Reported measurements

| compound | Schottky barrier for electrons [eV], measured |
|---|---|
| Si ((111) face, ideality factor 1.20, with Au) | 0.76 |
| Si (with ErSi2) | 0.28 |
| GaSb (n-type; average where reported values spread, with Al, 300 K) | 0.6 |
| Ta2O5 (film, top electrode, with Au) | 1.6 |
| In0.53Ga0.47As (typical value, lattice-matched to InP, with Ni) | 0.2 |
| SiC (P63mc, 4H, n-type, typical height, with Ni) | 1.62 |
| GaAs (thick diode, with Al) | 0.85 |
| GaAs ((110) face, n-type, metal deposited as atoms, Fermi level below CBM, with Au, 298 K) | 0.9 |
| Si ((100) face, n-type, 2e15 cm-3, with Au, 77 K) | 0.82 |
| GaN (Ga flux and annealed surface, with Pb) | 0.73 |
| SiO2 (amorphous, film, PECVD oxide on 3C-SiC, average of MOS structures, with Al) | 3.425 |
| GaN (Sn-doped In2O3 (ITO) contact, deposited at 1 sccm oxygen, ideality factor 1.75, with In2O3, 298 K) | 0.67 |